Experimental results

Experiment gives Fe17Gd2 (P63/mmc, Th2Ni17 type) a unit cell of a = 8.45 Å.
Experiments find that Ag2O (cuprite type) has a unit cell of a = 4.734 Å.